Zn₂Mo₃O₈ has a 1.9 eV gap. Mo₃Os has no gap: it is a metal.